Values from experiment

Q: What standard entropy has been measured for Fe3O4 (Fd-3m, magnetite, 298 K)?
A: 147 J/(mol K).

Q: What standard entropy has been measured for FeWO4 (298 K)?
A: 132 J/(mol K).

Task: give the experimental result for RbClO3 (R3m, 298 K).
Answer: standard entropy 152 J/(mol K)

Q: What standard entropy has been measured for TaF5?
A: 170 J/(mol K).

Task: give the experimental result for Cs2UO4 (298.15 K).
Answer: standard entropy 220 J/(mol K)

Task: give the experimental result for SnO2 (298 K).
Answer: standard entropy 52 J/(mol K)

Task: give the experimental result for LiF (298.15 K).
Answer: standard entropy 37 J/(mol K)

Q: What standard entropy has been measured for TiS2 (hexagonal, 298 K)?
A: 78 J/(mol K).